compound	heat capacity (experimental) [cal/(mol K)]
AgNO2 (298 K)	19
MnAl2O4 (Fd-3m, spinel, 298 K)	30
UO2 (298 K)	15
Li2O2 (298 K)	17
MnTe (298 K)	17
TaC (298 K)	8.8
ZrF4 (α, 298 K)	25
NbC0.50 (300 K)	7.3